{"formula": "CrSi2 (film, hexagonal, polycrystalline film, Hall, 300 K)", "source": "measured", "hole mobility [cm²/(V s)]": 14}
{"formula": "GeTe (polycrystal, 7.8e+20 carriers per cm³, rhombohedral, 298 K)", "source": "measured", "hole mobility [cm²/(V s)]": 54}